composition	bond length (lab-measured) [Å]
Se(SCN)2 (Pnma, orthorhombic, for S-C)	1.7